Reported measurements

By experiment, one obtains for SiO2 (at 10000 nm, quartz, along c) a refractive index of 2.571.
By experiment, one obtains for C60 (at 345 nm) a refractive index of 2.14.